Experimental results

## Fe2O3 (298 K)
Measured results
formation enthalpy: -195 kcal/mol

## UO3 (γ, 298 K)
Measured results
formation enthalpy: -295.8 kcal/mol